{"formula": "Ni0.80Zn0.175Co0.04Fe1.985O4 (ceramic)", "source": "lab-measured", "Curie temperature [K]": 765}
{"formula": "Y2.97Dy0.03Fe5O12 (polycrystal, garnet)", "source": "lab-measured", "Curie temperature [K]": 560}
{"formula": "NdFe4Sb12 (Im-3, filled skutterudite)", "source": "lab-measured", "Curie temperature [K]": 13}
{"formula": "VTa3S6", "source": "lab-measured", "Curie temperature [K]": 35}
{"formula": "Fe2P0.9As0.1 (at 1 atm)", "source": "lab-measured", "Curie temperature [K]": 341}
{"formula": "PtMnSb", "source": "lab-measured", "Curie temperature [K]": 572}
{"formula": "CuFe2O4 (Fd-3m, spinel)", "source": "lab-measured", "Curie temperature [K]": 730}
{"formula": "NpC", "source": "lab-measured", "Curie temperature [K]": 200}
{"formula": "GdCo2Fe2B", "source": "lab-measured", "Curie temperature [K]": 770}
{"formula": "Ni0.5Zn0.5Fe2O4 (polycrystal)", "source": "lab-measured", "Curie temperature [K]": 573}
{"formula": "Ga0.92Mn0.08As (ZnSe type)", "source": "lab-measured", "Curie temperature [K]": 170}
{"formula": "UCu2P2 (hexagonal)", "source": "lab-measured", "Curie temperature [K]": 216}
{"formula": "Cu0.5Fe0.5Cr2S1.25Se2.75 (Fd-3m, polycrystal, spinel, in 5 kOe field)", "source": "lab-measured", "Curie temperature [K]": 280}
{"formula": "Ni52.2Mn34.3In13.5 (polycrystal, martensite, as-quenched melt-spun ribbon, martensite phase, approximate)", "source": "lab-measured", "Curie temperature [K]": 185}
{"formula": "Fe1.58Ge", "source": "lab-measured", "Curie temperature [K]": 470}
{"formula": "MnP (B31 type, paramagnetic to ferromagnetic; double-helical order below 50 K)", "source": "lab-measured", "Curie temperature [K]": 291}
{"formula": "Ni3La2(NO3)12(H2O)24", "source": "lab-measured", "Curie temperature [K]": 0.393}
{"formula": "GdOs4P12 (Im-3, filled skutterudite, approximate)", "source": "lab-measured", "Curie temperature [K]": 5}
{"formula": "Sr2FeMoO6 (I4/mmm, double perovskite)", "source": "lab-measured", "Curie temperature [K]": 415}
{"formula": "(Fe0.8Mn0.2)3Al", "source": "lab-measured", "Curie temperature [K]": 350}
{"formula": "Ba0.6Sr1.4Zn2Fe12O22", "source": "lab-measured", "Curie temperature [K]": 323}
{"formula": "Y2Fe14BH2.5", "source": "lab-measured", "Curie temperature [K]": 650}
{"formula": "Fe40Ni40Si13B7 (amorphous, scaling fit to peak hyperfine field, polynomial field distribution)", "source": "lab-measured", "Curie temperature [K]": 509.9}
{"formula": "BaNiFe17O27 (W-type hexaferrite)", "source": "lab-measured", "Curie temperature [K]": 790}
{"formula": "La0.85Ag0.15MnO3 (rhombohedral)", "source": "lab-measured", "Curie temperature [K]": 262}
{"formula": "Eu3Sr3C60 (polycrystal, bcc)", "source": "lab-measured", "Curie temperature [K]": 12.8}
{"formula": "ZrZn2", "source": "lab-measured", "Curie temperature [K]": 27.6}
{"formula": "Ni", "source": "lab-measured", "Curie temperature [K]": 626}
{"formula": "Fe88Sn2Zr10 (amorphous)", "source": "lab-measured", "Curie temperature [K]": 290}
{"formula": "Gd (P63/mmc, α, hcp)", "source": "lab-measured", "Curie temperature [K]": 289.15}
{"formula": "Cu0.5Fe0.5Cr2S2Se2 (Fd-3m, polycrystal, spinel, measured at 5 kOe)", "source": "lab-measured", "Curie temperature [K]": 290}
{"formula": "Cr(NH3)6Cr(CN)6", "source": "lab-measured", "Curie temperature [K]": 0.6}